Laboratory data

- Ni3Fe (Fm-3m, fcc, atomically disordered): magnetic order (measured) ferromagnetic
- TiCl2: magnetic order (measured) antiferromagnetic
- CaFeSi2O6 (hedenbergite, linear antiferromagnet): magnetic order (measured) antiferromagnetic
- (La0.5Nd0.5)0.67Ca0.33MnO3 (16O sample; 18O sample has insulating ground state): magnetic order (measured) ferromagnetic
- NiO (type-II): magnetic order (measured) antiferromagnetic
- TlFe1.5Se2 (Fe-vacancy ordered): magnetic order (measured) antiferromagnetic
- NaMnO2 (C2/m, monoclinic, distorted α-NaFeO2 type, antiferromagnetic layers, triclinic below ordering temperature): magnetic order (measured) antiferromagnetic
- TbPO4 (collinear two-sublattice, moments canted off c-axis): magnetic order (measured) antiferromagnetic
- CaFe3Si2O8(OH) (P21/c, ilvaite, monoclinic): magnetic order (measured) antiferromagnetic
- MnS (α, rock salt): magnetic order (measured) antiferromagnetic
- Mn4N (cubic): magnetic order (measured) ferrimagnetic
- Fe9(PO4)O8 (Cmmm): magnetic order (measured) antiferromagnetic